Laboratory data

| compound | diffusion coefficient [cm²/s], lab-measured |
|---|---|
| Fe (bcc, for C, 773 K) | 1e-08 |